The band gap is 0.5 eV for Eu3In2P4 and 0.72 eV for Hg3In2Te6.